Values from experiment

formula & method & refractive index \\
\hline
Li2B4O7 (I41cd, at 589 nm, diomignite, in the basal plane) & experiment & 1.605 \\
CaS2O6(H2O)4 (at 589 nm, in the basal plane) & experiment & 1.5496 \\
CuGaSe2 (at 1000 nm, in the basal plane) & experiment & 2.8358 \\
GaP (THz range) & experiment & 3.34 \\